Experimental results

Fe (for N) by measurement -> diffusion prefactor D0 0.003 cm²/s
Fe0.8142Ni0.1858 (polycrystal, γ, for Ni) by measurement -> diffusion prefactor D0 0.41 cm²/s
Ni (dilute, for Au) by measurement -> diffusion prefactor D0 2 cm²/s
Fe (polycrystal, α, for V, 1028 to 1148 K) by measurement -> diffusion prefactor D0 1.4 cm²/s
Au (for Hg, 877 to 1300 K) by measurement -> diffusion prefactor D0 0.12 cm²/s
Al (for He) by measurement -> diffusion prefactor D0 3 cm²/s
Fe (Im-3m, α, for Au, 973 to 1173 K) by measurement -> diffusion prefactor D0 31 cm²/s
Fe0.68Ni0.32 (intrinsic (partial) diffusion coefficient, 31-33 at.% Ni, for Fe, 1403 to 1629 K) by measurement -> diffusion prefactor D0 3.6 cm²/s
Cr0.143Ni0.857 (polycrystal, for Cr, 1223 to 1473 K) by measurement -> diffusion prefactor D0 5.7 cm²/s
Si (for Li, 723 to 1273 K) by measurement -> diffusion prefactor D0 0.0094 cm²/s
Ni0.698Co0.302 (57Co tracer, for Co, 853 to 1253 K) by measurement -> diffusion prefactor D0 0.98 cm²/s
Si (for Bi) by measurement -> diffusion prefactor D0 1000 cm²/s
Si (singly negative vacancy term, scales n/ni, for P) by measurement -> diffusion prefactor D0 4.4 cm²/s
Cu0.997Sb0.003 (polycrystal, for Cu, 1005 to 1145 K) by measurement -> diffusion prefactor D0 0.4 cm²/s
Fe0.809Cr0.191 (polycrystal, for S, 1123 to 1473 K) by measurement -> diffusion prefactor D0 0.17 cm²/s
Co0.938Ni0.062 (polycrystal, contains 0.1-0.2% Mg, for Co, 1483 to 1643 K) by measurement -> diffusion prefactor D0 7.4 cm²/s
Fe (polycrystal, α, paramagnetic, for Ni, 1073 to 1173 K) by measurement -> diffusion prefactor D0 9.9 cm²/s
Zr (β, low-energy term of two-exponential fit, for Mo, 1173 to 1873 K) by measurement -> diffusion prefactor D0 0.0002 cm²/s
Fe3O4 (for Fe, 1123 to 1348 K) by measurement -> diffusion prefactor D0 600000 cm²/s
UO2 (polycrystal, for Np, 1473 to 1773 K) by measurement -> diffusion prefactor D0 2.9 cm²/s
Cu0.698Zn0.302 (polycrystal, for Zn, 973 to 1175 K) by measurement -> diffusion prefactor D0 0.32 cm²/s
Cu0.834Sn0.166 (polycrystal, for Sn, 811 to 998 K) by measurement -> diffusion prefactor D0 0.22 cm²/s
Al (intrinsic Si diffusivity, 0-0.5 at.% Si, for Si, 753 to 893 K) by measurement -> diffusion prefactor D0 4 cm²/s
Fe0.764Al0.236 (polycrystal, for Co) by measurement -> diffusion prefactor D0 27 cm²/s
Th (alpha, for N, 1173 to 1763 K) by measurement -> diffusion prefactor D0 0.0021 cm²/s
CdSe (cadmium pressure 0.1 atm, for Se, 973 to 1273 K) by measurement -> diffusion prefactor D0 1300000 cm²/s
Sn (tetragonal, for Sn, along c, 423 to 496 K) by measurement -> diffusion prefactor D0 7.7 cm²/s
Cd (hexagonal, for Cd, in the basal plane, 420 to 587 K) by measurement -> diffusion prefactor D0 0.18 cm²/s
Si (for Bi) by measurement -> diffusion prefactor D0 896 cm²/s
Zr (β, for Co, 1193 to 1873 K) by measurement -> diffusion prefactor D0 0.0033 cm²/s
Mo0.001W0.999 (polycrystal, for W, 2473 to 3073 K) by measurement -> diffusion prefactor D0 24 cm²/s
Ni (for Pt, 1354 to 1481 K) by measurement -> diffusion prefactor D0 2.5 cm²/s